## Mn5Si3 (298 K)
Measured results
formation enthalpy: -200 kJ/mol